composition	reflectance (measured) [%]
Cu (film, at 10000 nm, freshly evaporated)	98.8
FeS2 (at 420 nm, marcasite, minimum)	42
Ag3SbS3 (pyrargyrite, green light, mean over orientations)	32.5
Ag3CuS2 (I41/amd, at 580 nm, jalpaite, R2, higher of two polarised values)	32.3